In the laboratory, CeO2 (ceramic, sintered, about 6.87 g/cm3, 0.2 wt% Zr, 0.1 wt% Ca, 1292.1 K) shows a thermal conductivity of 0.017 W/(cm K).

According to lab measurements, ZnTe (F-43m, zincblende, 300 K) has a thermal conductivity of 0.18 W/(cm K).

According to lab measurements, C (graphite, in the basal plane, 500 K) has a thermal conductivity of 11.3 W/(cm K).

In the laboratory, Al2O3 (R-3c, corundum, along 36 degrees to c, 100 K) shows a thermal conductivity of 5 W/(cm K).

In the laboratory, Mo (2073 K) shows a thermal conductivity of 0.9 W/(cm K).

In the laboratory, V (500 K) shows a thermal conductivity of 0.331 W/(cm K).

According to lab measurements, SiC (approximate value) has a thermal conductivity of 5 W/(cm K).

In the laboratory, C (diamond, 600 K) shows a thermal conductivity of 9.6 W/(cm K).

In the laboratory, Na0.804WO3 (second run, along [100], 659 K) shows a thermal conductivity of 0.219 W/(cm K).

In the laboratory, SiO2 (amorphous, fused silica, recommended values, high-purity clear fused, 100 K) shows a thermal conductivity of 0.0069 W/(cm K).

In the laboratory, Ni (high-purity specimen, 600 K) shows a thermal conductivity of 0.656 W/(cm K).

According to lab measurements, Sn (β (white tin)) has a thermal conductivity of 0.64 W/(cm K).

In the laboratory, CuGaTe2 (I-42d, chalcopyrite) shows a thermal conductivity of 0.064 W/(cm K).

In the laboratory, AgBr (cast rod, 545.7 K) shows a thermal conductivity of 0.00533 W/(cm K).

In the laboratory, SiO2 (amorphous, fused silica, 317.1 K) shows a thermal conductivity of 0.0151 W/(cm K).

According to lab measurements, Al2O3 (ceramic, bulk ceramic, 400 K) has a thermal conductivity of 0.29 W/(cm K).

According to lab measurements, Cu (approximate value, 90 K) has a thermal conductivity of 5 W/(cm K).

In the laboratory, Cr (purity at least 99.9%, 3 K) shows a thermal conductivity of 1.2 W/(cm K).

According to lab measurements, Cu has a thermal conductivity of 3.74 W/(cm K).

According to lab measurements, Ge (high purity, 298 K) has a thermal conductivity of 0.586 W/(cm K).

In the laboratory, NH4ClO4 (polycrystal, solid, pressed powder, 2.3% porosity, 473.2 K) shows a thermal conductivity of 0.00402 W/(cm K).

In the laboratory, Fe0.65Ni0.35 (293 K) shows a thermal conductivity of 0.16 W/(cm K).

According to lab measurements, TaC (NaCl type) has a thermal conductivity of 0.22 W/(cm K).

According to lab measurements, HgTe (lattice part, 298 K) has a thermal conductivity of 0.02 W/(cm K).

According to lab measurements, AgBr (341.2 K) has a thermal conductivity of 0.0071 W/(cm K).

In the laboratory, Y (273 K) shows a thermal conductivity of 0.17 W/(cm K).

According to lab measurements, Ge (solid near its melting point) has a thermal conductivity of 0.174 W/(cm K).

According to lab measurements, ZrC0.72 (ceramic, sintered, carbon-deficient, 298.2 K) has a thermal conductivity of 0.094 W/(cm K).

In the laboratory, Al2O3 (ceramic, packaging substrate material) shows a thermal conductivity of 0.17 W/(cm K).

In the laboratory, Pt0.8481Ir0.1519 (polycrystal, annealed) shows a thermal conductivity of 0.23 W/(cm K).

In the laboratory, Dy (provisional value, along c, 298.2 K) shows a thermal conductivity of 0.117 W/(cm K).

In the laboratory, CoSb3 (1.2e+20 carriers per cm³, skutterudite, Ni-doped, n-type, 298 K) shows a thermal conductivity of 0.043 W/(cm K).